Ag2O2 (298 K) | measured | standard entropy 117 J/(mol K)
HgO (298 K) | measured | standard entropy 70.29 J/(mol K)
CaO (Fm-3m, lime, 298.15 K) | measured | standard entropy 38.21 J/(mol K)
Ni (α, 298 K) | measured | standard entropy 29.87 J/(mol K)
MnSe (α, 298.15 K) | measured | standard entropy 90.8 J/(mol K)
S (monoclinic β, 298 K) | measured | standard entropy 32.6 J/(mol K)
V4O7 (298 K) | measured | standard entropy 218 J/(mol K)
KMg3(AlSi3O10)F2 (phlogopite, 298.15 K) | measured | standard entropy 336.3 J/(mol K)